Experiments find that Te2Br (Pnma, orthorhombic) has a melting point of 498 K.
Experiments find that Cs2CrO4 has a melting point of 1234 K.
Experiments find that ZnTl4(P3O9)2 (incongruent) has a melting point of 713 K.
Experiment gives NO2 (solid) a melting point of 263.85 K.
Experiment gives Cu10.4Ni1.6Sb4S13 (tetrahedrite) a melting point of 880 K.
Experiment gives TaC (congruent maximum, at carbon fraction 0.47) a melting point of 4260 K.
Experiments find that Ni (polycrystal, commercial purity) has a melting point of 1726 K.
Experiment gives PrBr3 (Y(OH)3 type) a melting point of 966 K.